When GaAs (at the photon energy of the band gap, 298 K) is measured, the refractive index is 3.655. Researchers measured MgF2 (film, at 550 nm, approximate value) and found that its refractive index is 1.38. When Al (at 3000 nm) is measured, the refractive index is 4.24. When Ca3(PO4)2 (at 589 nm, β, along c) is measured, the refractive index is 1.62. When Ca2P2O7 (P41, at 589 nm, β, in the basal plane) is measured, the refractive index is 1.63. When Al2SiO5 (at 589 nm, andalusite, mean of principal indices) is measured, the refractive index is 1.638. Researchers measured Mg2B12O20(H2O)15 (at 589 nm, along c) and found that its refractive index is 1.463. Researchers measured KH2PO4 (at 2000 nm, absolute index, in the basal plane, 298 K) and found that its refractive index is 1.46. When NaAlSi3O8 (at 589 nm, analbite, middle principal value) is measured, the refractive index is 1.532. When LiNbO3 (film, at 632.8 nm, TM polarization, sputtered on sapphire) is measured, the refractive index is 2.247. When CdS is measured, the refractive index is 2.5. Researchers measured NaAlSiO4 (at 589 nm, nepheline (hexagonal), along c) and found that its refractive index is 1.533. Researchers measured Al2O3 (at 3000 nm) and found that its refractive index is 1.71. Researchers measured Tl2Cu(SeO4)2(H2O)6 (at 486 nm, monoclinic, least principal value) and found that its refractive index is 1.6537. Researchers measured Ca4B8O15Cl2(H2O)22 (at 589 nm, hydrochlorborite, middle principal value) and found that its refractive index is 1.5036. Researchers measured Ca6Al2(SO4)3(OH)12(H2O)26 (at 589 nm, ettringite, natural mineral, in the basal plane) and found that its refractive index is 1.4655. Researchers measured LiAlSiO4 (at 589 nm, eucryptite, natural mineral, in the basal plane) and found that its refractive index is 1.572. Researchers measured MgCO3 (R-3c, at 589 nm, magnesite, natural sample, probably slightly iron-bearing, in the basal plane) and found that its refractive index is 1.712. When YAlO3 (along c) is measured, the refractive index is 1.9346. When ZrSiO4 (at 589 nm, zircon, greatest principal value) is measured, the refractive index is 2.015. Researchers measured RbMnCl3 (P63/mmc, at 605 nm, hexagonal, along c) and found that its refractive index is 1.7036. When CaI2 (at 589 nm, along c) is measured, the refractive index is 1.652. Researchers measured TlBr (at 589 nm) and found that its refractive index is 2.418. Researchers measured KFe3(SO4)2(OH)6 (at 589 nm, middle principal value) and found that its refractive index is 1.82.